Measured properties

[lab-measured] ScB2C2 (oP20, for Sc-Sc): bond length = 3.295 Å
[lab-measured] CoAs2 (P21/c, arsenopyrite type, shorter, bonding metal-metal distance, for Co-Co, 298 K): bond length = 2.77 Å
[lab-measured] BaTiO3 (R3m, rhombohedral perovskite, three short bonds, approximate, below 183 K, for Ti-O): bond length = 1.9 Å
[lab-measured] LiTaO3 (R3c, longer Ta-O bonds, for Ta-O): bond length = 2.073 Å
[lab-measured] VNCl4 (P-1, triclinic, for V-N): bond length = 1.64 Å
[lab-measured] Pr (α, La type, for Pr-Pr, 298 K): bond length = 3.6402 Å
[lab-measured] CsF (Fm-3m, rock-salt, for Cs-F, 288 K): bond length = 3.004 Å
[lab-measured] BaCrO3 (P63/mmc, 14H, average, face-sharing octahedra, for Cr-Cr): bond length = 2.64 Å
[lab-measured] La2SiO5 (X1, monoclinic, average over La2 site (seven-coordinated), for La-O): bond length = 2.512 Å
[lab-measured] Zr (Im-3m, bcc, for Zr-Zr): bond length = 3.12 Å
[lab-measured] V2O3 (for V-O): bond length = 2.05 Å
[lab-measured] UIn3 (Pm-3m, AuCu3 type, for U-In): bond length = 3.25 Å
[lab-measured] Tb2(Pt(CN)4)3(H2O)21 (intrachain Pt-Pt spacing, for Pt-Pt): bond length = 3.18 Å
[lab-measured] CoNb4P (P4/mcc, Nb4CoSi type, for Nb-P): bond length = 2.61 Å
[lab-measured] NaBH4 (Fm-3m, cubic, apparent X-ray bond length, not corrected for electron cloud displacement, for B-H, 200 K): bond length = 1.09 Å
[lab-measured] CdI2 (CdX2 type (layered), for Cd-I): bond length = 2.989 Å
[lab-measured] In2O3 (Ia-3, bixbyite, In(1) b site, six equal distances, for In-O): bond length = 2.18 Å
[lab-measured] VO2 (P42/mnm, rutile, shortest V-V distance, metallic high-temperature phase, for V-V, along c): bond length = 2.851 Å
[lab-measured] Pb3Fe2WO9 (ceramic, local cubic model, 6 equal W-O bonds, for W-O, 224 K): bond length = 1.85 Å
[lab-measured] Cs3H(TiO)4(SiO4)3(H2O)4 (powder, pharmacosiderite, to water oxygens, 2 bonds, for Cs-O): bond length = 2.82 Å
[lab-measured] In2O3 (Ia-3, cubic bixbyite, longest of three unequal distances, In site with face-diagonal opposite corners unoccupied, for In-O): bond length = 2.23 Å
[lab-measured] Cu2Te (for Cu-Te): bond length = 2.67 Å
[lab-measured] PbI2 (CdX2 type (layered), for Pb-I): bond length = 3.227 Å
[lab-measured] CeO2 (for Ce-O): bond length = 2.34 Å
[lab-measured] Tl5Te3 (tetragonal, octahedral Tl1 site, apical distance, for Tl-Te): bond length = 3.15 Å
[lab-measured] La2CuO4 (Cu-O(1) bond, for Cu-O): bond length = 1.8951 Å
[lab-measured] ThMn2Si2 (I4/mmm, ThCr2Si2 type, for Si-Si): bond length = 2.39 Å
[lab-measured] Pu (α (monoclinic), for Pu-Pu): bond length = 2.5 Å
[lab-measured] Fe2CuO4 (Fd-3m, spinel, for Cu-O): bond length = 1.9 Å
[lab-measured] UAl8Fe4 (I4/mmm, ThMn12 type, for Fe-Fe, along c): bond length = 2.52 Å
[lab-measured] TaSe3 (TaSe3 type, monoclinic, for Se-Se): bond length = 2.53 Å
[lab-measured] Hf3N4 (I-43d, Th3P4 type, 4 shorter of 8 bonds, for Hf-N): bond length = 2.17 Å